Experimental results

Task: give the experimental result for Cu (wrought oxygen-free copper).
Answer: resistivity 1.7 μΩ cm

Q: What resistivity has been measured for CuCr2Se4 (Fd-3m, ceramic, spinel, conductivity, pressure-sintered, 98.5% dense, 298 K)?
A: 382 μΩ cm.

Q: What resistivity has been measured for As (293 K)?
A: 33.3 μΩ cm.

Task: give the experimental result for V (273 K).
Answer: resistivity 18.9 μΩ cm

Task: give the experimental result for Cu (Fm-3m, fcc, 293 K).
Answer: resistivity 1.72 μΩ cm

Q: What resistivity has been measured for Al (conductivity)?
A: 2.82 μΩ cm.

Task: give the experimental result for Po (Pm-3m, α (simple cubic), 298 K).
Answer: resistivity 42 μΩ cm

Task: give the experimental result for TiSi2 (film, typical value for thermally formed silicide).
Answer: resistivity 15 μΩ cm